Experiment gives Co (mean over 15-100 C, 288 to 373 K) a heat capacity of 26.04 J/(mol K).
Experiment gives Dy (hexagonal) a heat capacity of 28 J/(mol K).
Experiments find that Fe3O4 (magnetite, 298 K) has a heat capacity of 150.7 J/(mol K).
Experiment gives C (diamond, at about 50 C, 323 K) a heat capacity of 7.04 J/(mol K).
Experiments find that Ca (fcc) has a heat capacity of 25.2 J/(mol K).
Experiment gives Pt (Fm-3m, fcc, 273 K) a heat capacity of 24.4 J/(mol K).
Experiment gives B (293 K) a heat capacity of 11.28 J/(mol K).
Experiment gives LaF3 (hexagonal) a heat capacity of 99.6 J/(mol K).
Experiment gives Ni (technically pure, 298 K) a heat capacity of 25.6 J/(mol K).
Experiments find that Si (measured below 100 C) has a heat capacity of 19.5 J/(mol K).
Experiments find that Tc (P63/mmc, hcp) has a heat capacity of 23.8 J/(mol K).
Experiments find that CaSO4 (273 K) has a heat capacity of 96.3 J/(mol K).
Experiments find that Ni3Sn (290 to 373 K) has a heat capacity of 101 J/(mol K).
Experiments find that Ti has a heat capacity of 26.65 J/(mol K).
Experiment gives Te (hexagonal, 298 K) a heat capacity of 25.1 J/(mol K).
Experiments find that Cr23C6 (298.15 K) has a heat capacity of 628.12 J/(mol K).